Bandgap
- GaPt: 0 eV
- GaP0.5As0.5: 2.03 eV
- PbGa2S4: 2.38 eV
- GaSb: 0.7 eV